compound & method & refractive index \\
\hline
Ca12Al2Si18O33(OH)36 (polycrystal, at 589 nm, tacharanite, mean index, cryptocrystalline natural sample) & experiment & 1.5 \\